Take the energy gap of Bi2Mo2O9 to be 3.1 eV. SnMo6Se8 is metallic, so its energy gap is 0 eV. What is the energy gap of MoRh2? It has none, as it is a metal. Cesium molybdenyl iodate has a 3.1 eV energy gap.